{"formula": "Ta6Br15 (per Ta6 cluster, not per Ta atom, for Ta, 77 K)", "source": "lab-measured", "effective paramagnetic moment [μB]": 1.34}
{"formula": "(Gd0.667Ce0.333)4(La0.334Ba0.333Sr0.333)4Cu6O18.8 (446 phase, for Gd)", "source": "lab-measured", "effective paramagnetic moment [μB]": 7.97}
{"formula": "Mn2O3 (AA'3B4O12-type perovskite, for Mn)", "source": "lab-measured", "effective paramagnetic moment [μB]": 5.51}
{"formula": "VF4(NH3) (for V, 293 K)", "source": "lab-measured", "effective paramagnetic moment [μB]": 1.83}
{"formula": "PrBa2Cu3O7 (orthorhombic 1-2-3, for Pr)", "source": "lab-measured", "effective paramagnetic moment [μB]": 2.67}
{"formula": "GdGa2 (P6/mmm, AlB2 type, for Gd)", "source": "lab-measured", "effective paramagnetic moment [μB]": 7.9}
{"formula": "CrCl2(N2H4)2 (for Cr)", "source": "lab-measured", "effective paramagnetic moment [μB]": 4.9}
{"formula": "FeCl2(H2O)4 (Curie-Weiss fit, for Fe)", "source": "lab-measured", "effective paramagnetic moment [μB]": 5.2}
{"formula": "NpOs2 (Fd-3m, for Np)", "source": "lab-measured", "effective paramagnetic moment [μB]": 2.3}
{"formula": "YbPd (for Yb)", "source": "lab-measured", "effective paramagnetic moment [μB]": 4.3}
{"formula": "Dy3Co11B4 (mean per Co atom, rare-earth contribution separated, for Co)", "source": "lab-measured", "effective paramagnetic moment [μB]": 2.55}
{"formula": "NdOs4P12 (Im-3, filled skutterudite, for Nd)", "source": "lab-measured", "effective paramagnetic moment [μB]": 3.03}
{"formula": "MoBr3 (for Mo, 298 K)", "source": "lab-measured", "effective paramagnetic moment [μB]": 1.2}
{"formula": "K4Cr(CN)6(H2O)2 (low-spin, for Cr, 300 K)", "source": "lab-measured", "effective paramagnetic moment [μB]": 3.4}
{"formula": "ErAu2 (I4/mmm, for Er)", "source": "lab-measured", "effective paramagnetic moment [μB]": 9.45}
{"formula": "Pr (α, paramagnetic state, for Pr, 298 K)", "source": "lab-measured", "effective paramagnetic moment [μB]": 3.56}
{"formula": "Ni2MnSb (Fm-3m, L2_1, per formula unit, one Mn, for Mn)", "source": "lab-measured", "effective paramagnetic moment [μB]": 4.06}
{"formula": "CoGa2O4 (Fd-3m, spinel, quenched from 1073 K, for Co)", "source": "lab-measured", "effective paramagnetic moment [μB]": 4.97}
{"formula": "K3MoCl6 (for Mo, 300 K)", "source": "lab-measured", "effective paramagnetic moment [μB]": 3.79}
{"formula": "NpBe13 (for Np)", "source": "lab-measured", "effective paramagnetic moment [μB]": 2.76}
{"formula": "HoBa2Cu3O7 (for Ho)", "source": "lab-measured", "effective paramagnetic moment [μB]": 10.4}
{"formula": "Np2C3 (I-43d, Pu2C3 type, for Np)", "source": "lab-measured", "effective paramagnetic moment [μB]": 1.7}
{"formula": "K3Cr(NO)(CN)5(H2O) (for Cr)", "source": "lab-measured", "effective paramagnetic moment [μB]": 1.87}
{"formula": "Tb5Si2Ge2 (P21/c, polycrystal, monoclinic Gd5Si2Ge2 type, for Tb)", "source": "lab-measured", "effective paramagnetic moment [μB]": 10.21}